formula & method & elastic constant C11 [GPa] \\
\hline
SiO2 (α-quartz) & experiment & 87 \\
H2O (ice, 268 K) & experiment & 14 \\